compound	Debye temperature (measured) [K]
Al72Pd20Mn8 (icosahedral quasicrystal, approximate)	504
NaI (Fm-3m, NaCl structure, low-temperature limit, calorimetric, 0 K)	164.2
Se (Debye fit near T/theta = 0.3, calorimetric)	150
Nb (Im-3m, bcc, from specific heat between θ/2 and θ, calorimetric)	250
KCl (limit as T approaches 0 K)	235
Mn (from heat capacity at T near half the Debye temperature, calorimetric)	420
C60 (Pa-3, fullerite, low-temperature Pa-3, from T^3 term below 8 K, intermolecular acoustic modes, counted per C60 molecule, calorimetric)	70
Co (low-temperature limit where available, calorimetric)	445
FeCo(CN)6 (from Mössbauer recoilless fraction, probes Fe atoms only)	146
Y (measured at about half the Debye temperature)	230
Ga (low-temperature limit where available, calorimetric)	325
AgCl (from heat capacity near T = half theta, calorimetric)	180
Rb (low-temperature limit, calorimetric)	56
FeS2 (cubic, measured at about half the Debye temperature)	630
KCl0.83Br0.17 (elastic)	216
Pt (Debye fit where cv is half the Dulong-Petit value, calorimetric)	230
Ce (for T near half the Debye temperature, calorimetric)	110
Hg (solid, fitted to heat capacity curve, calorimetric)	97
Se (from specific heat at T near half the Debye temperature, calorimetric)	150
Ce	119
ZnSnAs2 (calorimetric, 290 K)	232
Zn56.8Mg34.6Y8.6 (icosahedral quasicrystal (Bergman-type), calorimetric)	348
Mg3Al2Si3O12 (elastic, 298 K)	788
HgTe (F-43m, zincblende, T → 0 limit, from elastic constants, elastic)	143